Values from experiment

[experimental] Na11Sn2PS12 (tetragonal, 100 K): unit cell = a = 13.601 Å, c = 27.187 Å
[experimental] TaC (Fm-3m, B1 (NaCl), MC_x): unit cell = a = 4.455 Å